Reported measurements

GaN (film, (000-1) face, 3d, relative to Fermi level, Mg-doped p-type, as-grown untreated N-polar surface with band bending, possibly oxide-covered, for Ga) | measured | core-level binding energy 21 eV
Na2MoO4 (3d5/2, for Mo) | measured | core-level binding energy 232.1 eV
Se (2p1/2, for Se) | measured | core-level binding energy 1474.3 eV
Ba0.9La0.1MnO3 (powder, 2H hexagonal perovskite, Mn 2p3/2, Mn(IV) component; minor secondary phases present, for Mn) | measured | core-level binding energy 642.3 eV
Fe ((001) face, 3p, minority-spin component, substrate emission under oxygen-exposed surface, for Fe) | measured | core-level binding energy 52.9 eV
K2Pd(NO3)4 (1s, for O) | measured | core-level binding energy 532.3 eV
B2O3 (1s, for B) | measured | core-level binding energy 193.1 eV
HgS (black, 4f5/2, ref Au 4f7/2 84.0 eV, for Hg) | measured | core-level binding energy 104.3 eV
Hf0.59Sn0.27Ti0.34O2 (film, 2p3/2, PEALD film with C and Cl impurity, for Ti) | measured | core-level binding energy 458.99 eV
SnO2 (powder, rutile, 3d5/2, oxygen-deficient sample, for Sn) | measured | core-level binding energy 486 eV
In (3d5/2, for In) | measured | core-level binding energy 444 eV
Te (3d5/2, for Te) | measured | core-level binding energy 573.2 eV
InN (film, 4d, relative to valence band maximum, for In) | measured | core-level binding energy 16.8 eV
Te (3d5/2, for Te) | measured | core-level binding energy 573 eV
SnO2 (Sn 3d5/2, for Sn) | measured | core-level binding energy 486.7 eV
SiO2 (film, O 1s, plasma CVD film from TEOS at 250 C, C 1s reference 285.0 eV, for O) | measured | core-level binding energy 532.8 eV
Ra (4p3/2, for Ra) | measured | core-level binding energy 879 eV
K3PdF6 (powder, 3d5/2, for Pd) | measured | core-level binding energy 338.2 eV
Mg (2p3/2, for Mg) | measured | core-level binding energy 49.5 eV
PbTiO3 (4f7/2, for Pb) | measured | core-level binding energy 138 eV
CeO2 (O 1s, average of database entries, for O) | measured | core-level binding energy 529.2 eV
Si3N4 (2p3/2, for Si) | measured | core-level binding energy 101.9 eV
TiO2 (powder, Ti 2p1/2, carbon-doped, mainly anatase with some rutile, for Ti) | measured | core-level binding energy 463.9 eV
ZnO (1s, in transfer film on steel, for O) | measured | core-level binding energy 530.4 eV